Reported measurements

O2 (γ-O, 54.4 K) | measured | elastic constant C12 2.06 GPa
Bi2Sr2CaCu2O8 (error above 10%, 298 K) | measured | elastic constant C12 78.9 GPa
BAs (cubic, 298 K) | measured | elastic constant C12 79.5 GPa
FeS2 (pyrite, 298 K) | measured | elastic constant C12 33.6 GPa
Ni3Al (Pm-3m, L1_2, 298 K) | measured | elastic constant C12 148 GPa
KCl (700 K) | measured | elastic constant C12 7.7 GPa
SnTe (Fm-3m, NaCl structure, 298 K) | measured | elastic constant C12 2.1 GPa
Si (Fd-3m, diamond, adiabatic, 298 K) | measured | elastic constant C12 63.924 GPa
NbN (film, cubic, epitaxial (001) film on MgO) | measured | elastic constant C12 152 GPa
In (tetragonal) | measured | elastic constant C12 40 GPa
NaNO2 | measured | elastic constant C12 12.5 GPa
Fe0.95O (cubic, 298 K) | measured | elastic constant C12 121 GPa